Measured properties

In the laboratory, ZnO (film, 2.6e+20 carriers per cm³, Al-doped, dc reactive sputtered at 300 C, Hall) shows an electron mobility of 57 cm²/(V s).
According to lab measurements, ZnO (film, 2.1e+20 carriers per cm³, B-doped, sputtered on glass at 110 C) has an electron mobility of 38 cm²/(V s).
In the laboratory, InP (F-43m, zincblende, 300 K) shows an electron mobility of 6000 cm²/(V s).
According to lab measurements, Xe (solid, solid at triple point, drift) has an electron mobility of 4000 cm²/(V s).
In the laboratory, CdS (7.5e+16 carriers per cm³, n-type, compensated, Hall, 300 K) shows an electron mobility of 245 cm²/(V s).
According to lab measurements, SiC (F-43m, 3C, approximate) has an electron mobility of 900 cm²/(V s).
In the laboratory, Ga0.42In0.58As0.92P0.08 (film, undoped, Hall, 298 K) shows an electron mobility of 8500 cm²/(V s).
According to lab measurements, Si (1e+16 carriers per cm³, n-type, bulk silicon, Hall) has an electron mobility of 1100 cm²/(V s).
In the laboratory, InP (film, 1.2e+14 carriers per cm³, n-type, compensation Na/Nd 0.61, 77 K) shows an electron mobility of 123000 cm²/(V s).
In the laboratory, GaAs (film, approximate, high-purity n-type LPE layer, carriers below 1e14 cm-3, Hall, 298 K) shows an electron mobility of 8000 cm²/(V s).
According to lab measurements, InSb (zincblende, 300 K) has an electron mobility of 80000 cm²/(V s).
In the laboratory, Cd4Sb3 (β, monoclinic) shows an electron mobility of 1000 cm²/(V s).